formula & method & quadrupole splitting [mm/s] \\
\hline
Cu0.9Zn0.1Fe2O4 (powder, tetragonal spinel, B site, magnetic sextet, for Fe, 298 K) & experiment & 0.155 \\